{"formula": "Al", "source": "experimental", "Vickers hardness [GPa]": 0.35}
{"formula": "B4C (load 0.05 kgf)", "source": "experimental", "Vickers hardness [GPa]": 37}
{"formula": "Zr0.97Y0.06O2.03 (ceramic, tetragonal, 100 N load, Y-TZP with 3 mol% Y2O3, first material, 298 K)", "source": "experimental", "Vickers hardness [GPa]": 13}
{"formula": "Al2O3 (ceramic, corundum, 298 K)", "source": "experimental", "Vickers hardness [GPa]": 23}